Reported measurements

MgTi1.6Zr0.4O5 (pseudobrookite, Cmcm setting, 293 K) | experimental | unit cell a = 3.765 Å, b = 9.816 Å, c = 10.046 Å
Cu0.851Si0.149 (Im-3m, β, W type) | experimental | unit cell a = 2.854 Å
Mn2GeS4 (orthorhombic) | experimental | unit cell a = 12.776 Å
BaSnS2 (monoclinic) | experimental | unit cell a = 6.08 Å, b = 12.14 Å, c = 6.24 Å